Q: What unit cell has been measured for NbO2 (I41/a, tetragonal)?
A: a = 13.68 Å, c = 5.97 Å.

Task: give the experimental result for Zn0.97Co0.01In0.02O (P63mc, film, wurtzite, nominal composition, sprayed nanofilm).
Answer: unit cell c = 5.2 Å

Q: What unit cell has been measured for La0.75Sr0.25Co0.97Mn0.03O3 (R-3c, ceramic, rhombohedral perovskite, nominal composition, oxygen content 3-delta not determined)?
A: a = 5.419 Å, c = 13.292 Å.

Task: give the experimental result for Ba11TiNb8O33 (R-3m, (ccchhccccchh) hexagonal perovskite).
Answer: unit cell a = 5.786 Å, c = 77.801 Å

Q: What unit cell has been measured for MoNbTaW (Im-3m, bcc)?
A: a = 3.213 Å.

Q: What unit cell has been measured for RaF2 (Fm-3m, CaF2 type)?
A: a = 6.38 Å.

Q: What unit cell has been measured for Cu2GeSe3 (F-43m, disordered ZnS type)?
A: a = 5.55 Å.

Task: give the experimental result for Mn2SiS4 (orthorhombic).
Answer: unit cell c = 5.95 Å

Task: give the experimental result for Cs2SnCl6 (Fm-3m, cubic).
Answer: unit cell a = 10.381 Å

Q: What unit cell has been measured for VC0.50 (P63/mmc, β-V2C, hexagonal L3' type)?
A: a = 2.902 Å, c = 4.577 Å.

Task: give the experimental result for Ce4Si3S12 (trigonal).
Answer: unit cell c = 7.95 Å

Q: What unit cell has been measured for Mg2TiO4 (Fd-3m, spinel)?
A: a = 8.4 Å.